Measured properties

Task: give the experimental result for ZrB2 (P6/mmm, C32).
Answer: Young's modulus 470 GPa

Task: give the experimental result for ZnS.
Answer: Young's modulus 96.5 GPa

Q: What Young's modulus has been measured for Si3N4 (amorphous, film, LPCVD)?
A: 302 GPa.

Q: What Young's modulus has been measured for Al2O3 (R-3c, sapphire, 60 mN load)?
A: 416 GPa.

Q: What Young's modulus has been measured for W2C?
A: 427 GPa.

Q: What Young's modulus has been measured for Be2C (ceramic, hot pressed, 92% dense, 90-96% pure, 298 K)?
A: 344 GPa.

Q: What Young's modulus has been measured for Al2O3 (polycrystal, α, FP fibre, 20 um diameter)?
A: 390 GPa.

Task: give the experimental result for B (β).
Answer: Young's modulus 390 GPa

Task: give the experimental result for SiC (ceramic).
Answer: Young's modulus 368.7 GPa

Task: give the experimental result for B4C (ceramic).
Answer: Young's modulus 449 GPa

Task: give the experimental result for B6O (ceramic, with <1% boron, extrapolated to zero porosity, 298 K).
Answer: Young's modulus 470 GPa

Q: What Young's modulus has been measured for C (Fd-3m, diamond, natural diamond, highest value)?
A: 1200 GPa.

Task: give the experimental result for Mg3Zn3Y2 (W phase, phase within cast Mg-Zn-Y-Mn alloy, 5 mN load).
Answer: Young's modulus 56 GPa

Q: What Young's modulus has been measured for Si3N4 (ceramic, hot-isostatic pressed, commercial grade)?
A: 320 GPa.

Task: give the experimental result for SiO2 (amorphous, fused silica, Corning 7940).
Answer: Young's modulus 73 GPa

Q: What Young's modulus has been measured for SiC (ceramic, pressureless sintered with aids, density 3.1 g/cm3)?
A: 390 GPa.